In the laboratory, NiCl2 shows a density of 3.54 g/cm³.

In the laboratory, Pa2F9 (bcc) shows a density of 6.83 g/cm³.

In the laboratory, Cs3Bi2Br9 shows a density of 4.65 g/cm³.

In the laboratory, RbMnO4 (Pnma, 298 K) shows a density of 3.23 g/cm³.

In the laboratory, KIO3 (monoclinic, 305 K) shows a density of 3.93 g/cm³.

According to lab measurements, Cu9S5 (digenite, 298 K) has a density of 5.546 g/cm³.

According to lab measurements, SiO2 (P3121, alpha quartz, calculated from lattice constants, 298 K) has a density of 2.647 g/cm³.

According to lab measurements, Nd (β, cubic, high-temperature phase) has a density of 6.8 g/cm³.

In the laboratory, Dy (P63/mmc, hcp, 293 K) shows a density of 8.53 g/cm³.

According to lab measurements, KAlSi3O8 (K-feldspar, mineral average) has a density of 2.57 g/cm³.

According to lab measurements, BaBr2(H2O)2 (monoclinic) has a density of 3.69 g/cm³.

According to lab measurements, Y2O2S (hexagonal) has a density of 4.9 g/cm³.